Laboratory data

Fe3GaAs (disordered hexagonal) by measurement -> unit cell c = 5.04 Å
As2O3 (claudetite) by measurement -> unit cell a = 5.339 Å, b = 12.984 Å, c = 4.541 Å
As2O3 (claudetite) by measurement -> unit cell a = 7.99 Å
K0.996Ga1.038Sn0.963Se4 (β, monoclinic) by measurement -> unit cell a = 7.49 Å, b = 12.578 Å, c = 18.306 Å
Li3NiCoMnO6 (R-3m, powder, α-NaFeO2 type) by measurement -> unit cell a = 2.866 Å, c = 14.24 Å
CeNi5 (P6/mmm, D2d) by measurement -> unit cell a = 4.86 Å, c = 4 Å
(NH4)2PbCl6 (cubic) by measurement -> unit cell a = 10.16 Å
ThSe2 by measurement -> unit cell a = 4.435 Å, b = 7.629 Å, c = 9.085 Å
Pb0.5Fe3(SO4)2(OH)6 (plumbojarosite, trigonal) by measurement -> unit cell c = 33.78 Å
Ti0.5Tc0.5 (Im-3m, bcc (β), as-cast) by measurement -> unit cell a = 3.098 Å
YbCu4Al8 (I4/mmm, CeMn4Al8 type) by measurement -> unit cell a = 8.71 Å, c = 5.11 Å
Al (Fm-3m, fcc, 99.5% purity) by measurement -> unit cell a = 4.05 Å
ZnO (P63mc, film, wurtzite, lightly Y-doped (0.1 wt% precursor), sol-gel, annealed at 600 C) by measurement -> unit cell a = 3.246 Å, c = 5.197 Å
Y3Sc2Al3O12 (garnet, Nd,Cr-doped laser crystal) by measurement -> unit cell a = 12.271 Å
ZnTm2S4 (olivine type, along b) by measurement -> unit cell b = 7.747 Å
Pu5Rh3 (P4/ncc, Pu5Rh3 type) by measurement -> unit cell a = 10.941 Å, c = 6.02 Å
HfV2 (Fd-3m, C15 Laves, 298 K) by measurement -> unit cell a = 7.4 Å
AgGaTe2 (I-42d, chalcopyrite, 298 K) by measurement -> unit cell a = 6.301 Å, c = 11.96 Å
NdGaO3 (298 K) by measurement -> unit cell a = 5.417 Å, b = 5.499 Å, c = 7.717 Å
Cu3Sn (hexagonal) by measurement -> unit cell a = 2.756 Å, c = 4.319 Å
SrIrO3 (perovskite, Pbnm setting, 298 K) by measurement -> unit cell a = 5.601 Å, b = 5.571 Å, c = 7.896 Å
NbN (298 K) by measurement -> unit cell a = 4.39 Å
Tl0.5Pb0.5Sr2CuO5 (P4/mmm, polycrystal, 1201, metallic sample, furnace-cooled in O2 to 500 C, oxygen nonstoichiometric) by measurement -> unit cell a = 3.737 Å, c = 9.009 Å
NiCr2O4 (Fd-3m, spinel) by measurement -> unit cell a = 8.317 Å
Cs3Cu3Cl8OH (monoclinic, 173 K) by measurement -> unit cell a = 13.374 Å, b = 9.699 Å, c = 13.621 Å
Tl(UO2)B5O8(OH)F (triclinic) by measurement -> unit cell a = 6.416 Å, b = 6.466 Å, c = 7.136 Å
Ca4In2N (tetragonal) by measurement -> unit cell c = 29.114 Å
Eu1.1Bi2S4 (P63/m, hexagonal) by measurement -> unit cell a = 24.82 Å, c = 4.08 Å
Cu9S5 (digenite, pseudo-cubic cell) by measurement -> unit cell a = 5.56 Å
Dy2OsB6 (powder, Y2ReB6 type) by measurement -> unit cell a = 9.154 Å, b = 11.521 Å, c = 3.643 Å
MnSiO3 (rhodonite) by measurement -> unit cell a = 7.682 Å, b = 11.818 Å, c = 6.707 Å
Tl2Ba2Ca2Cu3O10 (ceramic, Tl-2223, tetragonal, as-sintered, nominal Tl1.7Ba2Ca2.3Cu3Oz) by measurement -> unit cell a = 3.849 Å, c = 35.625 Å